| compound | core-level binding energy [eV], experimental |
|---|---|
| BaO (Ba 5p, for Ba) | 16 |
| SiO2 (2p, C 1s = 285.0 eV reference, for Si) | 103.5 |
| Cs2O (3d5/2, for Cs) | 725.2 |
| Fe0.35Co0.35Ge0.30 (amorphous, film, 2p3/2, Fe0 component, for Fe) | 707.1 |
| Se (3d3/2, for Se) | 55.47 |
| Co2O3 (O 1s, relative to Fermi level, for O) | 529.9 |
| Ag (3d3/2, for Ag) | 373 |
| LiI (3p1/2, for I) | 930.8 |